- UBi2 (P4/nmm, ZrSiS type): magnetic order (measured) antiferromagnetic
- FeMn (fcc): magnetic order (measured) antiferromagnetic
- CeB6 (below 2.4 K, zero field): magnetic order (measured) antiferromagnetic
- EuFe2As2 (Eu2+ moments, for Eu): magnetic order (measured) antiferromagnetic